Reported measurements

compound	melting point (experimental) [°C]
SrV2O6	658
La(NO3)3(H2O)6 (α)	65.4
Ge3As2Te6 (trigonal, incongruent)	476
Pd0.8431Cu0.1569	1420
S (γ (monoclinic))	106.8
FeS	1200
Cd	321.1
Na3ScF6 (congruent)	890
ZnSe (congruent melting point)	1522
Pb9Sb22S42 (zinkenite, incongruent)	590
Na2B4O7	740
Ti (liquidus, commercially pure grade 1)	1670
KUCl5	349
Cr2MoB4	2270
(ZrO2)0.92(Y2O3)0.08 (cubic)	2700
Cu2MnSnS4 (tetragonal, reported as congruent)	909
S2Cl2	-76.5
Be	1279
SOCl2	-99.5
Cr7C3 (incongruent)	1782
Rn (Fm-3m, fcc)	-71
YFeO3	1720
NiSi2 (incongruent (peritectic))	993
Sb (metallic allotrope)	631
Ga2Te3 (P63mc, β, wurtzite type)	790
Fe (δ (bcc))	1535
ScI3 (R-3, FeCl3 type)	953
UBi2 (incongruent, peritectic decomposition)	1010
Mo6Co7 (R-3m, W6Fe7 type (D8_5), incongruent, peritectic)	1500
Al2O3 (R-3c, corundum, mean value)	2050
Pd3Pb2Te2 (Pmmn, pašavaite)	500
KHS(H2O)0.5 (approximate)	175